- SrTiO3 (cubic, 298 K): refractive index (measured) 2.41
- CaCO3 (R-3c, at 340 nm, calcite, in the basal plane): refractive index (measured) 1.7
- CaTiO3 (at 590 nm, perovskite, orthorhombic, least principal value): refractive index (measured) 2.3
- H6(PO4)2(H2O)1 (at 589 nm, greatest principal value): refractive index (measured) 1.519